formula & method & size of the valence band offset [eV] \\
\hline
CdSe (with Si, Si's edge is higher) & experiment & 1.2 \\